Laboratory data

Experiment gives Ca0.5La0.5FeO2.618 (powder, perovskite, octahedral Fe3+, S=5/2, 51.30 T component, negative sign, for Fe) a quadrupole splitting of 0.098 mm/s. Experiment gives FeAl2O4 (Fd-3m, hercynite, sintered at 1323 K, for Fe, 77 K) a quadrupole splitting of 2.81 mm/s.